Values from experiment

Measurements on BaCl2(H2O) (orthorhombic) yield a unit cell of a = 11.094 Å, b = 4.5 Å, c = 9.054 Å.

Measurements on SrGeOS2 (orthorhombic) yield a unit cell of c = 12.022 Å.